B4C (ceramic, ultrasonic to 0.2 GPa, sample density 2514 kg/m3, 298 K) by measurement -> pressure derivative of the bulk modulus 4.67
NaI by measurement -> pressure derivative of the bulk modulus 4.15
ZnTe (F-43m, zincblende) by measurement -> pressure derivative of the bulk modulus 4.7
MgF2 (Pnma, PbCl2 type) by measurement -> pressure derivative of the bulk modulus 7
CsBr by measurement -> pressure derivative of the bulk modulus 5
Fe (P63/mmc, ε (hcp), Vinet fit to compression data to 304 GPa, extrapolated to zero pressure) by measurement -> pressure derivative of the bulk modulus 5.82
RbBr (B1, low-pressure phase) by measurement -> pressure derivative of the bulk modulus 5.6
Mg2Si2O6 (Pbca, orthoenstatite, fit to data below 4 GPa) by measurement -> pressure derivative of the bulk modulus 15